Measured properties

formula	unit cell (experimental)
Tl2Ba2Ca2Cu3O10 (tetragonal 2223)	a = 3.85 Å, c = 35.88 Å
AgInGeSe4 (orthorhombic)	b = 8.639 Å